Bi2InTaO7 is a semiconductor whose band gap is approximately 2.81 eV.

Sr2FeNbO6 is a semiconductor. Its band gap is around 2.06 eV.